In the laboratory, SrTiO3 (n-type, in hydrogen atmosphere, with Rh) shows a Schottky barrier for electrons of 0.1 eV. In the laboratory, Si ((111) face, n-type, epitaxial type-B orientation, with NiSi2) shows a Schottky barrier for electrons of 0.79 eV. According to lab measurements, ZnO ((0001) face, Zn-terminated, n-type, with Au) has a Schottky barrier for electrons of 0.77 eV. In the laboratory, Si (n-type; average where reported values spread, with Co, 300 K) shows a Schottky barrier for electrons of 0.81 eV. According to lab measurements, ZrO2 ((001) face, cubic, yttria-stabilised, about 0.5 monolayer Al at interface, from gap 5.80 eV minus hole barrier, with Ni) has a Schottky barrier for electrons of 2.04 eV. According to lab measurements, GaP (n-type; average where reported values spread, with Pt, 300 K) has a Schottky barrier for electrons of 1.45 eV. In the laboratory, Si (n-type, from temperature variation of saturation current, with Cu) shows a Schottky barrier for electrons of 0.668 eV. In the laboratory, AlAs (vacuum cleaved, with Au, 300 K) shows a Schottky barrier for electrons of 1.2 eV. In the laboratory, GaAs (I-V or photoemission, CVD-deposited W, with W) shows a Schottky barrier for electrons of 0.81 eV. In the laboratory, GaAs ((100) face, surface exposed to elemental S or Se before Au deposition, not a clean interface, with Au) shows a Schottky barrier for electrons of 1 eV. According to lab measurements, GaN (n-type, chemically cleaned, air-exposed, with Ni) has a Schottky barrier for electrons of 1.15 eV. According to lab measurements, Si (n-type, with Pt) has a Schottky barrier for electrons of 0.9 eV. In the laboratory, GaAs ((100) face, n-type, chemically etched surface, with Pd, 300 K) shows a Schottky barrier for electrons of 0.87 eV. According to lab measurements, SiC (P63mc, 4H, mean barrier, approximate, unannealed, with Ni, 40 to 300 K) has a Schottky barrier for electrons of 1.65 eV. In the laboratory, GaAs ((-1-1-1) face, n-type, CE surface, with Au, 300 K) shows a Schottky barrier for electrons of 0.97 eV. In the laboratory, GaN (2.9e+17 carriers per cm³, neutron-irradiated 20 h (DEN area), Ge-transmutation-doped n-type, ideality factor 1.31, with Pt) shows a Schottky barrier for electrons of 0.826 eV. According to lab measurements, GaAs (n-type, approximate, with In0.9Sn0.1O) has a Schottky barrier for electrons of 0.9 eV. According to lab measurements, GaAs ((100) face, n-type, 1-2e17 cm-3, before annealing, with Pt) has a Schottky barrier for electrons of 1.11 eV. According to lab measurements, Si (n-type; average where reported values spread, with Ir, 300 K) has a Schottky barrier for electrons of 0.77 eV. In the laboratory, GaAs (n-type, NH4OH:H2O2:H2O etched (residual oxide 8-10 A), as-deposited contact, with Al) shows a Schottky barrier for electrons of 0.73 eV. In the laboratory, SiC (P63mc, (000-1) face, 4H, n-type, with Au) shows a Schottky barrier for electrons of 1.8 eV. In the laboratory, ZnO ((000-1) face, hydrogen peroxide treated, air-exposed, ideality factor 1.03, with Pd) shows a Schottky barrier for electrons of 0.83 eV. According to lab measurements, GaAs (amorphous alloy film under Au, as deposited, with Ta0.56Ir0.44) has a Schottky barrier for electrons of 0.79 eV. In the laboratory, GaAs ((100) face, sputtered and/or annealed clean surface, with Mo) shows a Schottky barrier for electrons of 0.8 eV.